Experiment gives ZrSiO4 (zircon, for Pb) an activation energy of diffusion of 130 kcal/mol.

Experiment gives Ti (Im-3m, polycrystal, β, for U, 1173 to 1673 K) an activation energy of diffusion of 29 kcal/mol.

Experiments find that U (Im-3m, γ, for Ni, 1053 to 1353 K) has an activation energy of diffusion of 16 kcal/mol.

Experiments find that ThO2 (Fm-3m, fluorite, approximate, stoichiometric, volume diffusion, for Th) has an activation energy of diffusion of 150 kcal/mol.

Experiment gives Fe0.5Ni0.5 (Fm-3m, gamma, chemical interdiffusion, for Ni, 1273 to 1563 K) an activation energy of diffusion of 76 kcal/mol.

Experiments find that Sn (for In, along [001], 454 to 494 K) has an activation energy of diffusion of 26 kcal/mol.

Experiment gives Zr (β, chemical diffusion, 0-41 at.% H, for H, 1033 to 1283 K) an activation energy of diffusion of 8.3 kcal/mol.

Experiments find that Ni (polycrystal, for Fe, 1213 to 1393 K) has an activation energy of diffusion of 59 kcal/mol.

Experiment gives U (polycrystal, gamma, for Co, 1056 to 1262 K) an activation energy of diffusion of 13 kcal/mol.

Experiments find that Fe0.9789V0.0211 (polycrystal, α, for Fe, 1373 to 1573 K) has an activation energy of diffusion of 62 kcal/mol.

Experiment gives U (polycrystal, γ, for Ni, 1060 to 1312 K) an activation energy of diffusion of 16 kcal/mol.

Experiment gives CaO (for Ca) an activation energy of diffusion of 77 kcal/mol.

Experiment gives NaCl (low temperature, extrinsic region, for Na) an activation energy of diffusion of 18 kcal/mol.

Experiments find that Fe (α, bcc, for Fe) has an activation energy of diffusion of 60 kcal/mol.

Experiments find that Fe3O4 (for Fe) has an activation energy of diffusion of 48 kcal/mol.

Experiments find that Ni (for Ni) has an activation energy of diffusion of 64 kcal/mol.